Values from experiment

Experiment gives Cu3Se2 (298 K) a formation enthalpy of -96.8 kJ/mol.
Experiments find that ZnFe2O4 (franklinite, 298 K) has a formation enthalpy of -1171.9 kJ/mol.
Experiment gives Ni3P a formation enthalpy of -220 kJ/mol.
Experiments find that Re2O7 (298 K) has a formation enthalpy of -1272.8 kJ/mol.